Laboratory data

Pb2Ru2O6.5 (ceramic, pyrochlore, electrical conductivity, solid-state synthesis, 473 K) by measurement -> resistivity 588 μΩ cm
Ti (bulk pure metal, 295 K) by measurement -> resistivity 43 μΩ cm
Sn (film, electrodeposited) by measurement -> resistivity 11 μΩ cm
Ce (polycrystal, 973 K) by measurement -> resistivity 110 μΩ cm